| Crystal | Forbidden gap (eV) |
|---|---|
| Se0.5Te0.5 | 0.75 |
| InMo6Se8 | 0 |